| composition | density [g/cm³], experimental |
|---|---|
| FeAl (ordered bcc) | 5.37 |